Experimental results

composition	density (experimental) [g/cm³]
(ZrO2)0.97(Y2O3)0.03 (ceramic, tetragonal)	6.03
PbSO3 (scotlandite, monoclinic, calculated from X-ray cell)	6.4